Measured properties

- LuPO4 (I41/amd, zircon structure, 3He, synthetic, for He): diffusion prefactor D0 (experimental) 35.5 cm²/s
- Ca0.15Zr0.85O1.85 (15 mol% CaO stabilized, for O, 973 to 1373 K): diffusion prefactor D0 (experimental) 0.01 cm²/s
- AgCl (vacancy pair component, for Cl, 580 to 706 K): diffusion prefactor D0 (experimental) 133 cm²/s
- Mg (for Sn, along c, 748 to 903 K): diffusion prefactor D0 (experimental) 4.27 cm²/s
- Fe (ferrite (α), ferromagnetic iron, for Mn, 973 to 1033 K): diffusion prefactor D0 (experimental) 1.49 cm²/s
- Si (intrinsic doping conditions, for As): diffusion prefactor D0 (experimental) 22.9 cm²/s
- GaAs (for S): diffusion prefactor D0 (experimental) 0.0185 cm²/s
- Ti0.98Al0.02 (β, for Al, 1256 to 1523 K): diffusion prefactor D0 (experimental) 1.4e-05 cm²/s
- Se (polycrystal, for Tl, 323 to 473 K): diffusion prefactor D0 (experimental) 1.4e-06 cm²/s
- W (bcc, for W): diffusion prefactor D0 (experimental) 0.04 cm²/s
- Ni (1 at% Si, for Si): diffusion prefactor D0 (experimental) 1.5 cm²/s
- Fe50.4Co49.6 (polycrystal, bcc, ferromagnetic, for Co, 1023 to 1123 K): diffusion prefactor D0 (experimental) 0.0659 cm²/s
- KI (doped with precursor 133I, for Xe, 423 to 773 K): diffusion prefactor D0 (experimental) 1.49 cm²/s
- Ti (P63/mmc, α (hcp), for O): diffusion prefactor D0 (experimental) 0.8 cm²/s
- Fe (fcc, for Fe): diffusion prefactor D0 (experimental) 0.65 cm²/s
- Nb (for O): diffusion prefactor D0 (experimental) 0.021 cm²/s